composition & method & linear thermal expansion coefficient [10⁻⁶/K] \\
\hline
Al (fcc) & experiment & 25.5 \\
PbTi0.48Zr0.52O3 (along 1, 600 K) & experiment & 4 \\
Ca2GeO4 (γ (olivine type), approximate, along a, 298 to 773 K) & experiment & 10 \\
NaAl11O17 (beta-alumina, linear regression of lattice parameter, relative to 0 C, along a, 298 to 1273 K) & experiment & 7.95 \\
C (Fd-3m, film, diamond, CVD diamond, 500 K) & experiment & 2.7 \\
PuC (Fm-3m, NaCl type, 298 to 1173 K) & experiment & 10.8 \\
Fe (99.97% pure, 273 to 373 K) & experiment & 11.9 \\
Cu (273 to 673 K) & experiment & 17.9 \\
PbTi0.48Zr0.52O3 (along 3, 600 K) & experiment & -5 \\
Cu2GeS3 (high-temperature, 300 K) & experiment & 7.2 \\
Cu0.48Ni0.52 (constantan, nominal 50%Cu-50%Ni taken as weight percent, 293 K) & experiment & 13.8 \\
Ti (P63/mmc, α, mean from 293 K, 293 to 673 K) & experiment & 9.7 \\